Reported measurements

formula	melting point (experimental) [°C]
Yb2O3	2434
Rb2O2 (approximate)	570
HfC0.94 (cubic)	3960
S (beta, monoclinic)	115.21
Sn3P4S13 (orthorhombic, congruent)	465
Zr4Si	1631
H2SeO4	57.8
Sn2Sb2Se5 (orthorhombic, incongruent)	598
Al2O3 (ruby, ruby, about 0.05 wt% Cr2O3)	2050
Fe (ingot iron, approximate)	1538
Mo (bcc)	2622
Al2O3 (alpha)	2050